Values from experiment

## N2 (solid)
Lab-measured results
heat of fusion: 0.719 kJ/mol

## TlCl
Lab-measured results
heat of fusion: 16.53 kJ/mol

## Te (trigonal)
Lab-measured results
heat of fusion: 17.49 kJ/mol

## Bi (R-3m, A7)
Lab-measured results
heat of fusion: 10.9 kJ/mol

## AuSn
Lab-measured results
heat of fusion: 24.7 kJ/mol

## FeCl3
Lab-measured results
heat of fusion: 40 kJ/mol

## Ba (Im-3m, bcc)
Lab-measured results
heat of fusion: 7.7 kJ/mol

## WOF4
Lab-measured results
heat of fusion: 5 kJ/mol

## NbF5
Lab-measured results
heat of fusion: 12 kJ/mol

## NaF
Lab-measured results
heat of fusion: 32.56 kJ/mol

## Na2TiO3 (β)
Lab-measured results
heat of fusion: 70.33 kJ/mol

## Cu (fcc)
Lab-measured results
heat of fusion: 13.26 kJ/mol

## Au (fcc)
Lab-measured results
heat of fusion: 12.77 kJ/mol

## KNO3 (I)
Lab-measured results
heat of fusion: 9.62 kJ/mol

## Nb (bcc)
Lab-measured results
heat of fusion: 30 kJ/mol

## Tb (cubic)
Lab-measured results
heat of fusion: 10.79 kJ/mol